Measured properties

As measured, NiAl (Pm-3m, CsCl type, dilute Fe impurities, 50 to 2000 ppm, in stoichiometric NiAl; per Fe atom, for Fe) is found to have an effective paramagnetic moment of 4.9 μB.

YbPd2Sn (Fm-3m, L2_1 (Heusler), for Yb) was studied experimentally, and its effective paramagnetic moment equals 4.3 μB.

As measured, TmPt2Si2 (for Tm) is found to have an effective paramagnetic moment of 7.3 μB.

U0.7Y0.3Ga2 (P6/mmm, AlB2 type, for U) was studied experimentally, and its effective paramagnetic moment equals 2.8 μB.

Mn2V2O7 (for Mn) was studied experimentally, and its effective paramagnetic moment equals 5.6 μB.

As measured, K2MnF5(H2O) (for Mn, 298 K) is found to have an effective paramagnetic moment of 3.3 μB.

As measured, Tl2CuF4 (from Curie-Weiss law, for Cu) is found to have an effective paramagnetic moment of 2 μB.

(NH4)2Co(SO4)2(H2O)6 (for Co, along principal magnetic axis 3, 84.7 K) was studied experimentally, and its effective paramagnetic moment equals 4.4 μB.

As measured, Co2VGa (Fm-3m, L2_1, for Co) is found to have an effective paramagnetic moment of 1.5 μB.

As measured, ErS (apparent moment at ordinary temperatures, for Er) is found to have an effective paramagnetic moment of 9.5 μB.

Cs2Fe(SO4)2(H2O)6 (for Fe, 299 K) was studied experimentally, and its effective paramagnetic moment equals 5.4 μB.

CoCl2 (for Co) was studied experimentally, and its effective paramagnetic moment equals 5 μB.